Laboratory data

Al16(PO4)8(SO4)3(OH)18(H2O)10 (polycrystal, kribergite, compact chalk-like natural material, approximate formula) | experimental | density 1.92 g/cm³
FeSi2 (β, orthorhombic) | experimental | density 4.94 g/cm³
Na0.16Ca0.84Al1.84Si2.16O8 (bytownite (plagioclase), natural mineral, minor K and Fe) | experimental | density 2.73 g/cm³
BaSe3 (P-421m, powder, BaS3 type) | experimental | density 5.52 g/cm³
Ag2S (beta, 298 K) | experimental | density 7.32 g/cm³
Cr (whiskers) | experimental | density 7.2 g/cm³
Ba(Er0.5U0.5)O3 (perovskite-type) | experimental | density 7.906 g/cm³
Cs0.35Al0.35Si2.65O6 (P21, bikitaite framework, calculated from X-ray cell) | experimental | density 2.55 g/cm³
Cu4CoGe2S7 (monoclinic, X-ray density) | experimental | density 4.396 g/cm³
Ru (printed as specific gravity) | experimental | density 12.45 g/cm³
TaB2 (theoretical density) | experimental | density 12.6 g/cm³
U (298 K) | experimental | density 18.8 g/cm³
Na2Al2Si3O10(H2O)2 (Fdd2, natrolite, specific gravity) | experimental | density 2.25 g/cm³
PdP0.67S1.33 (Pa-3, pyrite) | experimental | density 5.65 g/cm³
Te (from specific gravity) | experimental | density 6.25 g/cm³
GdZn (Pm-3m, powder, CsCl type, 302 K) | experimental | density 7.923 g/cm³
SrI2 | experimental | density 4.55 g/cm³
Mn2GeO4 (Pbam, δ, Sr2PbO4 type, X-ray density, quenched from high pressure) | experimental | density 5.676 g/cm³
Fe3Si (Im-3m, W type) | experimental | density 7.08 g/cm³
Ca3Al2(OH)7.6(SiO4)1.1 (Ia-3d, katoite, X-ray density) | experimental | density 2.88 g/cm³
SrPbO3 (orthorhombic distorted perovskite) | experimental | density 7.79 g/cm³
KBr | experimental | density 2.8 g/cm³
Li2Al2Si4O12 (beta-spodumene) | experimental | density 2.35 g/cm³
H2O (ice, hexagonal) | experimental | density 0.9167 g/cm³
Mn (given as specific gravity) | experimental | density 7.3 g/cm³
KHS | experimental | density 1.69 g/cm³
MnCO3 (R-3c, rhodochrosite, specific gravity, calculated from cell) | experimental | density 3.69 g/cm³
Sr3TaGa3Si2O14 (P321, langasite type, 298 K) | experimental | density 5.12 g/cm³
PbF2 (Fm-3m, fluorite, 298 K) | experimental | density 7.76 g/cm³
MnFeAl(PO4)2(OH)2(H2O)8 (kummerite, triclinic, calculated from cell) | experimental | density 2.337 g/cm³
Ag3Hg (luanheite, hexagonal) | experimental | density 12.5 g/cm³
Ga2GeSnS6 (orthorhombic, calculated from X-ray cell) | experimental | density 3.651 g/cm³